Measured properties

formula	monoclinic angle β (measured) [°]
K1.52Sn2.96Bi7.52Se15	98.55
Ti(HPO4)2(H2O) (α-ZrP type, monoclinic)	110.2
(NH4)3P3O9 (P21/n setting)	101.63
CrRbHP3O10	118.96
K2Se2MoO8(H2O)3	112.31
Ca4ErO(BO3)3	101.18
FeGe (monoclinic (CoGe type))	103.51
CaAl2Si6O16(H2O)5 (epistilbite)	124.3
SrBe2(PO4)2 (strontiohurlbutite)	90.22
MgH6(SO4)4 (183 K)	104.19
YbIr3B2 (ErIr3B2 type)	91.3
Li2RhF6 (Na2SnF6 type)	117.1